Reported measurements

| composition | refractive index, measured |
|---|---|
| BaTiO3 (at 546 nm, in the basal plane) | 2.44 |